Measurements on Fe (austenite (γ, fcc), for N) yield an activation energy of diffusion of 169 kJ/mol.
Measurements on Mg (interdiffusion of Al in Mg, for Al) yield an activation energy of diffusion of 143 kJ/mol.
By experiment, one obtains for Fe0.5Ni0.5 (polycrystal, for Ni, 1286 to 1508 K) an activation energy of diffusion of 322.8 kJ/mol.
Measurements on Ca (Im-3m, bcc, for Ca, 773 to 1073 K) yield an activation energy of diffusion of 161 kJ/mol.
By experiment, one obtains for Be (hexagonal, for Be, along c, 841 to 1321 K) an activation energy of diffusion of 165 kJ/mol.
By experiment, one obtains for Pd (for Pd, 1323 to 1723 K) an activation energy of diffusion of 266.2 kJ/mol.
By experiment, one obtains for Ti (polycrystal, β, second (low-Q) term of two-exponential fit, for V, 1173 to 1813 K) an activation energy of diffusion of 145.3 kJ/mol.
By experiment, one obtains for U (γ, for Ni, 1050 to 1350 K) an activation energy of diffusion of 65.8 kJ/mol.
Measurements on Fe (Fm-3m, γ, average of literature values, for H) yield an activation energy of diffusion of 47.2 kJ/mol.
By experiment, one obtains for Al (interdiffusion, 0-0.5 at.% Si, for Si, 753 to 893 K) an activation energy of diffusion of 136.1 kJ/mol.
By experiment, one obtains for Zr (β, for O, 1323 to 1473 K) an activation energy of diffusion of 172 kJ/mol.
Measurements on HfO2 (nominally dry, for O) yield an activation energy of diffusion of 233 kJ/mol.